MgO (ceramic, 373 K) | measured | thermal conductivity 35.3 W/(m K)
Mo (873 K) | measured | thermal conductivity 105.6 W/(m K)
NaAlSiO4 (nepheline, 295 K) | measured | thermal conductivity 1.73 W/(m K)
Al2O3 (sapphire, Ti-doped laser crystal, 298 K) | measured | thermal conductivity 28 W/(m K)
Ni (473 K) | measured | thermal conductivity 72.7 W/(m K)
Mg2SiO4 (ceramic, forsterite, sintered, 4-12% porosity, 373 K) | measured | thermal conductivity 4.18 W/(m K)
Cu (cast copper) | measured | thermal conductivity 400 W/(m K)
CsI (223 K) | measured | thermal conductivity 1.4 W/(m K)
Al (commercially pure, 293 K) | measured | thermal conductivity 232 W/(m K)
BeO (ceramic, ceramic of 2.80 g/cm3, 573 K) | measured | thermal conductivity 83.74 W/(m K)
Si3N4 (ceramic, sintered reaction-bonded, Y2O3 and MgO additives, post-sintered 3 h at 1900 C) | measured | thermal conductivity 100 W/(m K)
Er (P63/mmc, hcp) | measured | thermal conductivity 14.3 W/(m K)
TiS2 (P-3m1, CdI2 type, lattice part, near-stoichiometric, along c, 300 K) | measured | thermal conductivity 4.21 W/(m K)
Si3N4 (ceramic, bulk density 3.31 g/cm3) | measured | thermal conductivity 15 W/(m K)
Ge0.88Mn0.1Sb0.02Te (lattice part, nominal composition, 298 K) | measured | thermal conductivity 1.97 W/(m K)
W (200 K) | measured | thermal conductivity 190 W/(m K)
SiC (ceramic, direct-sintered, density 3.15 g/cm3, 298 K) | measured | thermal conductivity 175 W/(m K)
U (343 K) | measured | thermal conductivity 29.7 W/(m K)
Ta (Im-3m, bcc, 773 K) | measured | thermal conductivity 66.6 W/(m K)
PbTe (lattice part, 750 K) | measured | thermal conductivity 0.8 W/(m K)
W (150 K) | measured | thermal conductivity 192 W/(m K)
C (amorphous, 600 K) | measured | thermal conductivity 2.2 W/(m K)
Fe (773 K) | measured | thermal conductivity 46 W/(m K)
Ni (mean over 0 to 100 C, 273 to 373 K) | measured | thermal conductivity 88.5 W/(m K)